Measured properties

As measured, AuCl (298 K) is found to have a formation enthalpy of -35 kJ/mol.
As measured, PbO (298 K) is found to have a formation enthalpy of -219 kJ/mol.
K2S (298 K) was studied experimentally, and its formation enthalpy equals -376 kJ/mol.
ZnSO4(H2O)7 (rhombic, 298 K) was studied experimentally, and its formation enthalpy equals -3078.6 kJ/mol.
Cr3C2 (298 K) was studied experimentally, and its formation enthalpy equals -92.1 kJ/mol.
PI3 (298 K) was studied experimentally, and its formation enthalpy equals -46 kJ/mol.
NbCl5 (298 K) was studied experimentally, and its formation enthalpy equals -796 kJ/mol.
ZnBr2 (298.15 K) was studied experimentally, and its formation enthalpy equals -328.65 kJ/mol.